Laboratory data

| compound | density [g/cm³], measured |
|---|---|
| MgAl2O4 (Fd-3m, spinel, 299 K) | 3.6 |
| PbSO4 (anglesite, approximate specific gravity of mineral) | 6.2 |